## SnS
Measured results
melting point: 1155 K

## CaZrO3
Measured results
melting point: 2613 K

## In2Se3 (α, hexagonal)
Measured results
melting point: 1173 K

## AsI3
Measured results
melting point: 413.6 K

## SiO2 (β quartz)
Measured results
melting point: 1823 K

## Cr
Measured results
melting point: 2176 K

## Tl2CO3
Measured results
melting point: 546.15 K

## HfAl2 (P63/mmc, C14 Laves)
Measured results
melting point: 1923 K

## AsH3
Measured results
melting point: 156.28 K

## Zr2Si (I4/mcm, C16)
Measured results
melting point: 2198 K

## Ho
Measured results
melting point: 1740 K

## Nb2C
Measured results
melting point: 3360 K

## Ti (polycrystal, commercially pure)
Measured results
melting point: 1938 K

## SrO
Measured results
melting point: 2933 K

## Rb (triple point)
Measured results
melting point: 312.42 K

## PuF3 (hexagonal)
Measured results
melting point: 1699 K

## Th
Measured results
melting point: 2020 K

## HCl (solid, triple point)
Measured results
melting point: 158.9 K

## AlAs (cubic)
Measured results
melting point: 2013 K

## Ag (approximate)
Measured results
melting point: 1234 K

## La2Se3
Measured results
melting point: 1900 K

## V (bcc)
Measured results
melting point: 2201 K

## Cu2GeS3 (melting or peritectic decomposition)
Measured results
melting point: 1221 K

## CdI2 (β)
Measured results
melting point: 661 K

## MoSi2
Measured results
melting point: 2300 K

## KBr (cubic)
Measured results
melting point: 1000 K

## PuS
Measured results
melting point: 2620 K

## ZrC (literature values disagree)
Measured results
melting point: 3693 K

## Yb2O3
Measured results
melting point: 2638 K

## MnO
Measured results
melting point: 2057 K

## SiRu (Pm-3m, CsCl type)
Measured results
melting point: 2073 K

## AlN (under moderate nitrogen pressure, uncorrected pyrometer data)
Measured results
melting point: 3100 K